Reported measurements

- Ca3Si2O7: melting point (measured) 1740 K
- K2HPO4(H2O)6 (congruent): melting point (measured) 286 K
- Tl9LaTe6: melting point (measured) 800 K
- V (bcc): melting point (measured) 2200 K